Experimental results

compound & method & activation energy of diffusion [kJ/mol] \\
\hline
Co90Fe10 (Curie temperature to 1573 K, for Fe) & experiment & 263.3 \\